La5Si2BO13 (P63/m, apatite, La(2)-O(4), shortest La-O bond, for La-O) by measurement -> bond length 2.303 Å
BiH(PO3)4 (one unusually short bridging bond, for P-O) by measurement -> bond length 1.553 Å
Pu (Im-3m, ε, bcc, for Pu-Pu) by measurement -> bond length 3.15 Å
SrF2 (Fm-3m, fluorite, for Sr-F) by measurement -> bond length 2.511 Å